Experimental results

## NaCrS2 (ferromagnetic layers stacked antiparallel)
Measured results
magnetic order: antiferromagnetic

## NaCoF3 (Pnma, GdFeO3 type, G-type, weak ferromagnetism from canting)
Measured results
magnetic order: antiferromagnetic

## Ni52.1Mn27.3Ga20.6 (2M martensite)
Measured results
magnetic order: ferromagnetic

## GdB2C2
Measured results
magnetic order: antiferromagnetic

## UFe4P12
Measured results
magnetic order: ferromagnetic

## Co61.6Fe4.2Ni4.2Si10B20 (amorphous)
Measured results
magnetic order: ferromagnetic

## FeCl2(H2O)2 (C2/m, metamagnet, zero field)
Measured results
magnetic order: antiferromagnetic

## MnSb2O6 (metastable trigonal P31m)
Measured results
magnetic order: antiferromagnetic

## Y(Mn0.5Fe0.5)12 (I4/mmm)
Measured results
magnetic order: antiferromagnetic

## Na5V3F14 (chiolite)
Measured results
magnetic order: ferrimagnetic

## Sr2FeReO6 (B-site ordered perovskite)
Measured results
magnetic order: ferrimagnetic

## Ce(Ru0.85Rh0.15)2Si2 (incommensurate sinusoidal spin-density wave)
Measured results
magnetic order: antiferromagnetic

## CoTa3S6 (noncollinear, triangular lattice)
Measured results
magnetic order: antiferromagnetic

## VBr3 (bulk, weakly antiferromagnetic)
Measured results
magnetic order: antiferromagnetic

## La2NiO4 (K2NiF4 type, insulating)
Measured results
magnetic order: antiferromagnetic

## TlBa2YCu2O7
Measured results
magnetic order: antiferromagnetic